Reported measurements

- CdS (P63mc, wurtzite, isothermal): elastic constant C44 (experimental) 14 GPa
- TlBr0.5I0.5 (cubic, 298 K): elastic constant C44 (experimental) 5.8 GPa
- LiI (Fm-3m, NaCl structure, adiabatic, 298 K): elastic constant C44 (experimental) 14 GPa
- C (Fd-3m, diamond, 300 K): elastic constant C44 (experimental) 576 GPa
- V (bcc, 298 K): elastic constant C44 (experimental) 43 GPa
- (ZrO2)0.8891(Y2O3)0.1109 (cubic, 293 K): elastic constant C44 (experimental) 60 GPa
- NaCl (295 K): elastic constant C44 (experimental) 13 GPa
- NaCl (cubic, adiabatic, 298 K): elastic constant C44 (experimental) 13 GPa
- LiF (4 K): elastic constant C44 (experimental) 65 GPa
- Cu (Fm-3m, fcc, 298 K): elastic constant C44 (experimental) 75 GPa
- ZnS (cubic): elastic constant C44 (experimental) 46 GPa
- V (300 K): elastic constant C44 (experimental) 43 GPa
- PbTe: elastic constant C44 (experimental) 13 GPa
- Fe2O3 (R-3c, hematite, sample quality questionable, 298 K): elastic constant C44 (experimental) 85 GPa
- SiO2 (α-quartz, isothermal, constant electric field, 298 K): elastic constant C44 (experimental) 58 GPa
- B (trigonal, 298 K): elastic constant C44 (experimental) 198 GPa